- LaS1.489 (cation-deficient R3-xS4 phase, metallic conduction, 773 K): resistivity (lab-measured) 6300 μΩ cm
- Re (ideal, residual resistivity subtracted, 273 K): resistivity (lab-measured) 16.9 μΩ cm
- C (graphite, natural crystal, sample EP-14, in the basal plane, 298 K): resistivity (lab-measured) 41 μΩ cm
- TaSi2 (film, typical value for thermally formed silicide): resistivity (lab-measured) 50 μΩ cm
- Ni (273 K): resistivity (lab-measured) 6.23 μΩ cm
- Be (conductivity, 298 K): resistivity (lab-measured) 3.25 μΩ cm
- Tm: resistivity (lab-measured) 67.7 μΩ cm
- Au0.98Ga0.02 (polycrystal, annealed and quenched solid solution, 295 K): resistivity (lab-measured) 6.43 μΩ cm
- Co2Cr0.6Fe0.4Al (Fm-3m, polycrystal, L2_1): resistivity (lab-measured) 60 μΩ cm
- Pt0.798Ir0.202 (composition converted from weight percent): resistivity (lab-measured) 31 μΩ cm
- Al (293 K): resistivity (lab-measured) 2.653 μΩ cm
- Cd (printed value is electrical conductivity, 423 K): resistivity (lab-measured) 11.3 μΩ cm